As measured, Zr3Al3C5 (ceramic, 298 K) is found to have a heat capacity of 193 J/(mol K).
Gd (298 K) was studied experimentally, and its heat capacity equals 37.12 J/(mol K).
As measured, KF (300 K) is found to have a heat capacity of 48.96 J/(mol K).
Os (273 K) was studied experimentally, and its heat capacity equals 24.6 J/(mol K).
As measured, Y3Al5O12 (Nd-doped, 1.4e20 cm-3, 300 K) is found to have a heat capacity of 350 J/(mol K).
Te (0.2 wt% Se impurity, 292 K) was studied experimentally, and its heat capacity equals 25.33 J/(mol K).
As measured, Ag2Se (α, weighted mean of measurements, 298 K) is found to have a heat capacity of 81.15 J/(mol K).
Be (P63/mmc, hcp (A3), 298 K) was studied experimentally, and its heat capacity equals 16.44 J/(mol K).
As measured, TiO (298 K) is found to have a heat capacity of 39.9 J/(mol K).
As measured, ScCl3 (R-3, FeCl3 type, 298 K) is found to have a heat capacity of 91.67 J/(mol K).
Cd (298.15 K) was studied experimentally, and its heat capacity equals 25.98 J/(mol K).
Sn (β, 298 K) was studied experimentally, and its heat capacity equals 27 J/(mol K).
K (298 K) was studied experimentally, and its heat capacity equals 29.23 J/(mol K).
Nb2O5 (powder, 298.15 K) was studied experimentally, and its heat capacity equals 131.99 J/(mol K).
As measured, As2S3 (amorphous, 298 K) is found to have a heat capacity of 112 J/(mol K).
As measured, TiBr2 (298 K) is found to have a heat capacity of 78.7 J/(mol K).
BiCl3 (298.15 K) was studied experimentally, and its heat capacity equals 104.6 J/(mol K).
NH4Cl (solid, 298 K) was studied experimentally, and its heat capacity equals 84.1 J/(mol K).
As measured, W (bcc, 293 K) is found to have a heat capacity of 24.28 J/(mol K).
As measured, SnSe (polycrystal, 1.5e+17 carriers per cm³, n-type, 2% Sb-doped, sintered nanostructured, 300 K) is found to have a heat capacity of 51.4 J/(mol K).
As measured, Sc (P63/mmc, hcp) is found to have a heat capacity of 25.1 J/(mol K).
As measured, Ge (listed as c_v, 293 K) is found to have a heat capacity of 23.4 J/(mol K).
PbSe was studied experimentally, and its heat capacity equals 50.2 J/(mol K).
As measured, U is found to have a heat capacity of 26.2 J/(mol K).
Zn (average specific heat) was studied experimentally, and its heat capacity equals 25.5 J/(mol K).
MgTiO3 (298 K) was studied experimentally, and its heat capacity equals 91.5 J/(mol K).
Li (298 K) was studied experimentally, and its heat capacity equals 24.86 J/(mol K).
Fe3O4 (298 K) was studied experimentally, and its heat capacity equals 147.23 J/(mol K).
CaMg(CO3)2 (dolomite, mean over range, 293 to 372 K) was studied experimentally, and its heat capacity equals 171 J/(mol K).
As measured, Ni (Fm-3m, fcc) is found to have a heat capacity of 26.4 J/(mol K).
C (Fd-3m, diamond, natural diamond, 300 K) was studied experimentally, and its heat capacity equals 6.195 J/(mol K).
Rb was studied experimentally, and its heat capacity equals 28.26 J/(mol K).